The band gap in KYbSiS4 amounts to around 2.34 eV. YbFe4P12 is a metal, with no band gap.